Measured properties

According to lab measurements, SiO2 (quartz, 293 K) has a heat capacity of 47.1 J/(mol K).